Experimental results

Researchers measured GaAs (low field) and found that its electron mass is 0.068 m_e.
Researchers measured Ge (<111> minimum, transverse) and found that its electron mass is 0.082 m_e.
Researchers measured Si (Fd-3m, diamond, near X, 300 K) and found that its electron mass is 0.3 m_e.
Researchers measured GaAs (F-43m, zincblende, 300 K) and found that its electron mass is 0.065 m_e.
When Ge (n-type, unirradiated, transverse, 4.2 K) is measured, the electron mass is 0.081 m_e.
Researchers measured ZnS (P63mc, wurtzite) and found that its electron mass is 0.27 m_e.
Researchers measured AgBr (polaron) and found that its electron mass is 0.29 m_e.
When InAs (averaged value) is measured, the electron mass is 0.023 m_e.
When GaP (mean value) is measured, the electron mass is 0.5 m_e.
Researchers measured Ge (L-point minimum, transverse) and found that its electron mass is 0.0807 m_e.
Researchers measured BP (F-43m, zincblende, 300 K) and found that its electron mass is 0.67 m_e.
When Hg0.828Cd0.172Te (6e+15 carriers per cm³, at the Fermi level, not band edge; degenerate n-type, liquid-helium temperatures) is measured, the electron mass is 0.00705 m_e.
When GaSb (Gamma valley, 0 K) is measured, the electron mass is 0.039 m_e.
When Ga0.40In0.6As0.85P0.15 is measured, the electron mass is 0.045 m_e.
When ZnTe (cubic (Td)) is measured, the electron mass is 0.12 m_e.
Researchers measured PbTe (fcc, longitudinal) and found that its electron mass is 0.23 m_e.
Researchers measured GaSb and found that its electron mass is 0.045 m_e.
When Si (average of transverse and longitudinal masses) is measured, the electron mass is 0.26 m_e.
Researchers measured ZnSe and found that its electron mass is 0.16 m_e.
Researchers measured GaSe (direct-gap conduction band minimum, in the basal plane) and found that its electron mass is 0.17 m_e.
Researchers measured HgTe (along [011]) and found that its electron mass is 0.032 m_e.
When PbS (band edge, L valley, T <= 8 K, longitudinal) is measured, the electron mass is 0.105 m_e.
Researchers measured PbTe (Fm-3m, rock salt, L valley, transverse, 4.2 K) and found that its electron mass is 0.022 m_e.
When Sn (α (cubic)) is measured, the electron mass is 0.02 m_e.
When Si (Fd-3m, diamond, X minimum, transverse) is measured, the electron mass is 0.19 m_e.
Researchers measured PbSe (longitudinal, 0 K) and found that its electron mass is 0.07 m_e.
When KBr (polaron mass, low temperature) is measured, the electron mass is 0.7 m_e.
When GaAs (n-type) is measured, the electron mass is 0.067 m_e.
When ZnSe is measured, the electron mass is 0.13 m_e.
Researchers measured Si (transverse) and found that its electron mass is 0.189 m_e.
Researchers measured Ge (averaged effective mass) and found that its electron mass is 0.12 m_e.
When SiC (3C, density-of-states, all valleys) is measured, the electron mass is 0.73 m_e.